According to lab measurements, H2O (at 589 nm, hexagonal ice, least principal value) has a refractive index of 1.309.

According to lab measurements, K2CuCl4(H2O)2 (P42/mnm, at 589 nm, mitscherlichite, along c) has a refractive index of 1.6097.

According to lab measurements, K3Li2Nb5O15 (at 532 nm, tetragonal tungsten bronze, along c) has a refractive index of 2.197.

In the laboratory, Na2Mn5FeAl(PO4)6 (P21/c, at 589 nm, bobfergusonite, natural mineral, least principal value) shows a refractive index of 1.694.

According to lab measurements, AgNO3 (at 589 nm, orthorhombic, least principal value) has a refractive index of 1.729.

In the laboratory, Be(OH)2 (P212121, at 589 nm, behoite (β), middle principal value) shows a refractive index of 1.544.

In the laboratory, KFe3(SO4)2(OH)6 (at 589 nm, least principal value) shows a refractive index of 1.715.

In the laboratory, Ca4Si2O6(CO3)(OH)2 (at 589 nm, fukalite) shows a refractive index of 1.605.

In the laboratory, Cs2LiLaBr6 (at 420 nm, Ce-doped) shows a refractive index of 1.85.

According to lab measurements, K3Li2Nb5O15 (at 450 nm, along c, 303 K) has a refractive index of 2.2512.

In the laboratory, BaSi2O5 (at 589 nm, β-sanbornite, triclinic, least principal value) shows a refractive index of 1.591.

In the laboratory, CuGaSe2 (at 2000 nm, in the basal plane) shows a refractive index of 2.743.

In the laboratory, AlOCl(H2O)5 (at 589 nm, cadwaladerite, single listed index) shows a refractive index of 1.513.

In the laboratory, CdS (P63mc, at 600 nm, wurtzite, along c, 298 K) shows a refractive index of 2.511.

In the laboratory, NaB5O8(H2O)5 (at 589 nm, sborgite, greatest principal value) shows a refractive index of 1.507.

In the laboratory, LiNbO3 (at 589 nm, least principal value) shows a refractive index of 2.21.

According to lab measurements, Na2Al2Si3O10(H2O)3 (at 589 nm, paranatrolite, least principal value) has a refractive index of 1.479.

In the laboratory, CuO (at 589 nm) shows a refractive index of 2.84.

In the laboratory, Ba(ClO4)2(H2O)3 (at 589 nm, along c) shows a refractive index of 1.5323.

According to lab measurements, Al2O3 (R-3c, at 4000 nm, sapphire, in the basal plane) has a refractive index of 1.68.

According to lab measurements, K2HfF6 (monoclinic, greatest principal value) has a refractive index of 1.461.

In the laboratory, ZrSiO4 (at 589 nm, zircon, natural mineral) shows a refractive index of 1.926.

In the laboratory, KCr(SO4)2(H2O)12 (at 431 nm, alum, relative to air, 279 to 290 K) shows a refractive index of 1.4931.

According to lab measurements, Ag3AsS3 (at 690 nm, along c, 293 K) has a refractive index of 2.69.

In the laboratory, LiNbO3 (at 633 nm, 3m, along c) shows a refractive index of 2.2.

In the laboratory, CdSe (P63mc, wurtzite, far infrared, below TO phonon (static), along c, 298 K) shows a refractive index of 3.19.

In the laboratory, BaAl12O19 (at 589 nm, least principal value) shows a refractive index of 1.694.

In the laboratory, Ag2Te (β, long-wavelength limit) shows a refractive index of 3.4.

In the laboratory, Zn2(AsO4)(OH)(H2O) (P21/c, at 589 nm, legrandite, middle principal value) shows a refractive index of 1.709.

According to lab measurements, ZnSe (at 10000 nm) has a refractive index of 2.412.

According to lab measurements, (NH4)2SO4 (at 589 nm, greatest principal value, 298 K) has a refractive index of 1.533.

According to lab measurements, CaSO4(H2O)2 (at 486 nm, gypsum, greatest principal value, 378 K) has a refractive index of 1.533.